Q: What quadrupole splitting has been measured for As2Se3 (amorphous, Sn impurity probe, for Sn, 80 K)?
A: 0.4 mm/s.

Task: give the experimental result for Fe2TiO5 (powder, pseudobrookite, orthorhombic, 8f site, prepared at 800 °C for 20 h, for Fe, 298 K).
Answer: quadrupole splitting 0.92 mm/s

Q: What quadrupole splitting has been measured for FeCl2(H2O)2 (for Fe, 78 K)?
A: 2.7 mm/s.

Q: What quadrupole splitting has been measured for (Ca0.98Na0.03)(Mg0.68Al0.16Fe0.10Ti0.04)(Si1.77Al0.23)O6 (C2/c, powder, diopside, Fe3+, average of distribution, for Fe, 295 K)?
A: 0.96 mm/s.

Task: give the experimental result for YBa2Cu2.95Fe0.05O7 (component D-3 (Cu2 site); oxygen-loaded at 723 K, oxygen content 7-x, for Fe, 298 K).
Answer: quadrupole splitting 0.5 mm/s

Q: What quadrupole splitting has been measured for FePO4(H2O)4 (for Fe, 333 K)?
A: 0.622 mm/s.

Task: give the experimental result for InP (dilute 129I impurity from implanted 129mTe, as-implanted non-substitutional site, for I, 4.2 K).
Answer: quadrupole splitting 2.59 mm/s

Q: What quadrupole splitting has been measured for CaFe3O5 (powder, Fe(III) site, paramagnetic state, approximate, nearly temperature independent, for Fe)?
A: 0.35 mm/s.